formula	hole mobility (measured) [cm²/(V s)]
Tl2Ba2CuO6 (Tl2201, normal state, oxygen-doped sample with Tc 50 K, Hall, 300 K)	5.4
GaP (F-43m, sphalerite, 298 K)	100
CoSb3 (approximate value, 298 K)	3000
ZnCr2Se4 (Fd-3m, 1e+18 carriers per cm³, spinel, doped with 0.24 at% Cu, vacuum annealed, Hall, 298 K)	4
ZnO (film, 1.3e+18 carriers per cm³, Sb-doped p-type, MBE on Si(100), Hall, 298 K)	20
C (Fd-3m, film, diamond, homoepitaxial, B-doped, [B] = 4.5e16 cm-3, 298 K)	1590
NiSi2 (film, 2e+22 carriers per cm³, Hall, 298 K)	9
Cu2Ga4Te7 (F-43m, 1e+18 carriers per cm³, sphalerite, Hall, 300 K)	120
In0.53Ga0.47As (F-43m, zinc blende, 300 K)	400
Cu2FeSnSe4 (film, 8e+20 carriers per cm³, p-type, polycrystalline spray-pyrolysed film, Hall)	4.58
FeO (non-stoichiometric Fe1-xO, 1273 K)	0.137
Mg2Si (Fm-3m, antifluorite, 300 K)	65
C (Fd-3m, diamond)	1800
Se (amorphous, film, 298 K)	0.13
GaSb (listed as (light) hole mobility, 298 K)	1400
CuAlO2 (film, p-type, sol-gel)	15.57
ZnSe (film, 2.2e+17 carriers per cm³, p-type, N-doped, Hall, 293 K)	34.3
FeO (nonstoichiometric Fe1-xO, 1273 K)	0.137
GaAs (doped, doping level misprinted in source, 298 K)	330
SiC (purest material, drift, 300 K)	40
Mg0.10Zn0.90O (P63mc, film, 2.4e+17 carriers per cm³, wurtzite, p-type, MOCVD film on sapphire)	1.11
InSb (lightly doped, 300 K)	750
Zn (Hall, 298 K)	5.45
Ge (very lightly doped limit, 300 K)	1900
CuGaSe2 (I-42d, chalcopyrite, p-type)	20
CdTe	30
InP (LEC pulled, 298 K)	120
SiC (P63mc, 6H, 298 K)	80
ZnO (film, 4e+19 carriers per cm³, p-type, As-doped, vacuum arc on plastic)	2
Al0.33Ga0.67As (film, 1.1e+18 carriers per cm³, Be-implanted p-type, annealed 800 C 11 s, Hall, 298 K)	85
GaAs (typical value, low doping, 300 K)	400
GaSb (majority carrier, lightly doped, 300 K)	1000